In the laboratory, Mn2As (P4/nmm, Cu2Sb type) shows a unit cell of a = 3.78 Å, c = 6.25 Å.